composition, source, density [g/cm³]
"AgHgSI (high-temperature orthorhombic, directly measured density)", experimental, 6.67
"SiO2 (keatite, tetragonal)", experimental, 2.5
"CaAl2Si2O8 (anorthite, 298 K)", experimental, 2.76
Rb2LiYBr6 (Ce-doped), experimental, 3.8
"Pu2Si3 (P6/mmm, pseudo-AlB2 type, silicon vacancies on AlB2-type lattice)", experimental, 8.77
"Ni3S2 (R32, rhombohedral, 300 K)", experimental, 5.867
"Mg3Pb3TeP2O14 (polycrystal, trigonal, calculated from X-ray cell)", experimental, 5.774
Se (α-monoclinic (red)), experimental, 4.46
"CsCdErTe3 (orthorhombic, X-ray density)", experimental, 6.016
Ca(ClO2)2 (298 K), experimental, 2.71
GaAs, experimental, 5.303
Eu5Sn3S12 (orthorhombic Pm2_1b), experimental, 5.4
"Ar (Fm-3m, fcc)", experimental, 1.654
"Ar (cubic, 4.2 K)", experimental, 1.771
"Pu2O3 (hexagonal, theoretical density)", experimental, 11.2
MnSi, experimental, 5.88
"Yb (P63/mmc, α, close-packed hexagonal, 296 K)", experimental, 6.902
"Sn (Fd-3m, α, gray (A4))", experimental, 5.806
Be2B (theoretical density), experimental, 1.89
MoB2 (hexagonal), experimental, 7.8
NbSi2, experimental, 5.62
EuTiO3 (perovskite type), experimental, 6.952
CsI, experimental, 4.53
"NaF (Fm-3m, NaCl type)", experimental, 2.79
Ca16Al8(OH)54(CO3)(H2O)21 (hydrocalumite), experimental, 2.15
"NaYGeO4 (Pna21, γ-Ca2SiO4 type, X-ray density)", experimental, 4.15
Mn5Al2Si3O10(OH)8 (pennantite), experimental, 3.15
"FeSO4(OH)(H2O)2 (Pnma, parabutlerite)", experimental, 2.538
KH2AsO4 (293 K), experimental, 2.867
PbF2 (given as relative density), experimental, 8.2